Experiment gives W (polycrystal, desorption activation energy, state 1, nonactivated adsorption, for Cd) a heat of adsorption of 41 kcal/mol.
Experiments find that Fe ((100) face, for N2) has a heat of adsorption of 53 kcal/mol.